By experiment, one obtains for Pt (approximate) a work function of 5.4 eV.